- TaSe2 (2H): superconducting temperature (measured) 0.13 K
- Ti55Nb30Si10B5 (amorphous): superconducting temperature (measured) 5.1 K
- ZrRu2 (Laves): superconducting temperature (measured) 1.8 K
- Nb0.26U0.74 (Im-3m, bcc, W type): superconducting temperature (measured) 1.9 K